According to lab measurements, Co2ZrAl has a Curie temperature of 180 K.